Values from experiment

As measured, SrF2 (for F) is found to have an interstitial migration energy of 0.94 eV.

V (impurity interstitial, for N) was studied experimentally, and its interstitial migration energy equals 1.5 eV.